Researchers measured Li1.2Al0.2Ti1.8(PO4)3 (ceramic, NASICON type, bulk (grain) component, for Li) and found that its activation energy of ionic conduction is 28 kJ/mol.